compound & method & band gap [eV] \\
\hline
ZnIn2Se4 (sample with a = 404.5 pm, c = 5229 pm) & experiment & 1.7 \\
AlN (direct) & experiment & 6.1 \\
CuInS2 (I-42d, chalcopyrite) & experiment & 1.6 \\
WO3 (film, crystalline film, photocurrent measurements) & experiment & 2.5 \\
SiC (F-43m, 3C, indirect, excitonic gap, approximate, 298 K) & experiment & 2.4 \\
SnS & experiment & 1.1 \\
HgIn2Te4 (I-42m, defect stannite, direct, E perpendicular to c, electroreflectance, in the basal plane, 300 K) & experiment & 0.9 \\
Ne (solid) & experiment & 21.6 \\